Experimental results

Researchers measured Ta (solid at melting point) and found that its mean surface energy is 2.5 J/m².
Researchers measured ZrO2 (amorphous, surface enthalpy, derived from calorimetric data) and found that its mean surface energy is 0.7 J/m².
Researchers measured Au (reported as surface stress, near melting point, 1306 K) and found that its mean surface energy is 1.45 J/m².
When Au (fcc, 1323 K) is measured, the mean surface energy is 1.4 J/m².
When Cu (1323 K) is measured, the mean surface energy is 1.67 J/m².
When MgAl2O4 (spinel, surface enthalpy, derived indirectly) is measured, the mean surface energy is 1.8 J/m².
When Mo (surface tension of solid, 1700 K) is measured, the mean surface energy is 2.2 J/m².
When Au (fcc, solid surface tension) is measured, the mean surface energy is 1.4 J/m².
Researchers measured Fe (α, bcc, best value, extrapolated to 0 K, 0 K) and found that its mean surface energy is 2.37 J/m².
Researchers measured Cu (Fm-3m, fcc) and found that its mean surface energy is 1.7 J/m².
Researchers measured Cu (at high temperature) and found that its mean surface energy is 1.73 J/m².
Researchers measured Ag (1100 to 1160 K) and found that its mean surface energy is 1.205 J/m².